Values from experiment

composition	bond length (measured) [Å]
Mn10Sb2As2Si2O24 (Cc, parwelite, mean over polyhedron, for Sb-O)	2
ClCN (for C-Cl)	1.6
InSb (tetrahedrally coordinated structure, for In-Sb)	2.8
Na2MnF5 (equatorial F, shortest bond, second Mn site, for Mn-F)	1.8
Tl (α, hcp, for Tl-Tl, 291 K)	3.4
Mg2GeO4 (Pnma, olivine type, T-O(2) bond of tetrahedron, for Ge-O)	1.8
NH4F (P63mc, wurtzite, hydrogen bond, for H-F)	1.7
SnF2 (β, shortest of several unequal bonds, for Sn-F)	1.9
XeF5AsF6 (axial F of XeF5+, for Xe-F)	1.8
Sn2S3 (shortest bond at three-coordinate Sn(II), for Sn-S)	2.6
ZrSiO4 (I41/amd, zircon, shorter of two Zr-O distances, for Zr-O)	2.1
MnSe2 (Pa-3, pyrite, for Se-Se, 298 K)	2.4
Na1.67Mg0.67Al10.33O17 (β″-alumina, Al(2)-O(2), tetrahedral site partly occupied by Mg, for Al-O)	1.8
Pr (Fm-3m, fcc, for Pr-Pr, 298 K)	3.6
Co(OH)2 (α, for Co-O)	2.1
U (Cmcm, α, for U-U, 293 K)	2.8